Table 7. Forbidden gap of some solids
Material	E_g (eV)
Mo0.5Tc0.5	0
MoO3	3.0